Values from experiment

Experiments find that K (Im-3m, bcc) has a Young's modulus of 3.52 GPa.
Experiments find that Cd (hcp) has a Young's modulus of 50 GPa.
Experiments find that AlN (P63mc, wurtzite) has a Young's modulus of 346 GPa.
Experiments find that Al2O3 has a Young's modulus of 361 GPa.
Experiments find that Si3N4 (ceramic, hot-pressed) has a Young's modulus of 309 GPa.
Experiment gives PbTe (Fm-3m, rock salt) a Young's modulus of 54.1 GPa.
Experiment gives Cr (bulk) a Young's modulus of 280 GPa.
Experiment gives SiO2 (amorphous, film, PECVD film on Si, nanoindentation, 298 K) a Young's modulus of 68 GPa.
Experiment gives TiC (ceramic) a Young's modulus of 490 GPa.
Experiments find that Al2O3 (ceramic, 1573 K) has a Young's modulus of 240 GPa.
Experiments find that BaTiO3 (ceramic, poled ceramic) has a Young's modulus of 92 GPa.
Experiments find that KBr has a Young's modulus of 26.9 GPa.
Experiments find that Y2O3 (ceramic, extrapolated to zero porosity, 298 K) has a Young's modulus of 185 GPa.
Experiment gives Ag (polycrystal, annealed 1 h at 700 C after 5% stretching) a Young's modulus of 77.96 GPa.
Experiments find that GaAs (along [100], 300 K) has a Young's modulus of 85.5 GPa.
Experiment gives (Al2O3)1.74(GeO2) (ceramic, germanium mullite) a Young's modulus of 146 GPa.
Experiments find that SiC (ceramic, α, Berkovich unloading, Poisson's ratio assumed 0.17, 298 K) has a Young's modulus of 488.8 GPa.
Experiment gives Mo2C (hexagonal) a Young's modulus of 533 GPa.
Experiments find that W (Im-3m, bcc, along [100]) has a Young's modulus of 389 GPa.
Experiment gives C (Fd-3m, film, diamond, CVD diamond) a Young's modulus of 1200 GPa.
Experiments find that Fe (bcc, minimum over crystal directions, along [100]) has a Young's modulus of 125 GPa.
Experiment gives BeO (polycrystal, corrected to zero porosity, 273 K) a Young's modulus of 387 GPa.
Experiment gives Si (film, heavily boron-doped p+ membrane) a Young's modulus of 125 GPa.
Experiment gives Zr3Al (Pm-3m, L1_2) a Young's modulus of 135 GPa.